Reported measurements

Q: What longitudinal speed of sound has been measured for Er0.4Ho0.6Rh4B4 (polycrystal)?
A: 6 km/s.

Task: give the experimental result for Na0.71Ca0.29Al1.29Si2.71O8 (plagioclase, along [101]).
Answer: longitudinal speed of sound 5.5 km/s

Task: give the experimental result for KCl (lightly Li-doped).
Answer: longitudinal speed of sound 3.9 km/s

Task: give the experimental result for AlN (along [100]).
Answer: longitudinal speed of sound 11.37 km/s

Q: What longitudinal speed of sound has been measured for Fe (bcc, 298 K)?
A: 5.9 km/s.

Q: What longitudinal speed of sound has been measured for KCl (298 K)?
A: 3.92 km/s.

Q: What longitudinal speed of sound has been measured for Fe3O4 (magnetite, mean value for mineral)?
A: 7.4 km/s.

Task: give the experimental result for B4C (ceramic, hot-pressed, 99.5% dense).
Answer: longitudinal speed of sound 13.9 km/s

Task: give the experimental result for MgSiO3 (perovskite, isotropic average from elastic moduli, 298 K).
Answer: longitudinal speed of sound 10.94 km/s

Task: give the experimental result for Li (quasi-isotropic, 298 K).
Answer: longitudinal speed of sound 5.582 km/s

Q: What longitudinal speed of sound has been measured for RbCl (Fm-3m, rock salt, Hill average from single-crystal stiffnesses, 300 K)?
A: 3.094 km/s.

Task: give the experimental result for CdF2 (Fm-3m, fluorite, Hill average of single-crystal constants, 295 K).
Answer: longitudinal speed of sound 4.829 km/s